Experimental results

Th(OH)2SO4 | measured | unit cell a = 11.733 Å, b = 6.04 Å, c = 7.059 Å
SiC (6H) | measured | unit cell a = 3.082 Å, c = 15.112 Å
TiC (fcc) | measured | unit cell a = 4.329 Å
CuInSe2 (I-42d, chalcopyrite) | measured | unit cell a = 5.783 Å
Al (cubic) | measured | unit cell a = 4.05 Å
URh2Ge2 (I4/mmm, polycrystal, ThCr2Si2 type) | measured | unit cell a = 4.155 Å, c = 9.771 Å
PdS (tetragonal) | measured | unit cell a = 6.443 Å, c = 6.623 Å
NaB(OH)4 | measured | unit cell a = 5.886 Å, b = 10.566 Å, c = 6.146 Å
Tb (P63/mmc, hcp) | measured | unit cell a = 3.592 Å, c = 5.673 Å
BaTiO3 (cubic, phase above 120 C) | measured | unit cell a = 4.009 Å
NdMn2Ge1.6Si0.4 (powder, 405 K) | measured | unit cell a = 4.084 Å, c = 10.863 Å
CuSO4 (chalcocyanite) | measured | unit cell a = 8.409 Å, b = 6.709 Å, c = 4.833 Å
BeO (P63mc, wurtzite, regression of lattice parameter data, value at 0 C, 273 K) | measured | unit cell a = 2.697 Å, c = 4.378 Å
ZrC (fcc) | measured | unit cell a = 4.68 Å
Co0.5Mg0.5Al2O4 (Fd-3m, spinel, quenched from 1473 K) | measured | unit cell a = 8.094 Å
Ni(NH4)4(P3O9)2(H2O)4 | measured | unit cell a = 8.645 Å, b = 14.698 Å, c = 8.774 Å